FeBe2 is a metal (Eg = 0 eV). BaSi2 is characterized by a band gap of around 1.3 eV.